Reported measurements

composition, source, formation enthalpy [kJ/mol]
Th(SO4)2 (298 K), lab-measured, -2540
ScCl3 (298 K), lab-measured, -922
CuSO4(H2O) (298 K), lab-measured, -1080
"CaSO4 (anhydrous, 298 K)", lab-measured, -1430
TlCl3(H2O)2, lab-measured, -954
"Mg5Al2Si3O10(OH)8 (clinochlore, 298.15 K)", lab-measured, -8910
CoCl2 (298 K), lab-measured, -310
"As2Se3 (P21/c, monoclinic, 298.15 K)", lab-measured, -102
CoS1.05, lab-measured, -84
MgO (298 K), lab-measured, -612
SiO2 (298 K), lab-measured, -878
"Mg2Sn (Fm-3m, antifluorite, 300 K)", lab-measured, -77
"Fe2Al4Si5O18 (ferrocordierite, 298 K)", lab-measured, -8470
"MnSiO3 (P-1, rhodonite, 298.15 K)", lab-measured, -1320
ZrB2 (298 K), lab-measured, -323
Rb2S, lab-measured, -361
UOF2 (298.15 K), lab-measured, -1500
Tl5Se2Cl (298 K), lab-measured, -422
Ni0.9Pt0.1 (298 K), lab-measured, -2.7
AuI (298 K), lab-measured, 1
Ca2SiO4 (monoclinic), lab-measured, -2310
"HgSe (cubic, 298 K)", lab-measured, -44
SrCO3, lab-measured, -1240
K2SO4 (298 K), lab-measured, -1440
Nb2O5, lab-measured, -1910
"Ag2F (P-3m1, anti-CdI2 type, 298 K)", lab-measured, -211
"Ta2N (hexagonal, 298 K)", lab-measured, -271
KCl, lab-measured, -439
"BaS (Fm-3m, NaCl type (B1), 298 K)", lab-measured, -440
PbTe (298 K), lab-measured, -71
"MoO2 (monoclinic, 298 K)", lab-measured, -588
Mn3N2 (298 K), lab-measured, -192